composition, source, melting point [K]
CaCl2 (rutile type), experimental, 1040
"HfAl2 (P63/mmc, C14 Laves)", experimental, 1920
GdCl3, experimental, 875
NiO, experimental, 2170
"MoB2 (hexagonal, incongruent)", experimental, 2750
AgGaTe2, experimental, 993
Na3AlF6 (cubic), experimental, 1280
VF5, experimental, 293
Sn (commercially pure), experimental, 505
Zr (β (bcc)), experimental, 2130
H2S (I), experimental, 188
"B (R-3m, β-B)", experimental, 2350
Mo3Al, experimental, 2420
ZnO (wurtzite), experimental, 2250
Al11Ce3, experimental, 1510
Ga2Se3, experimental, 1280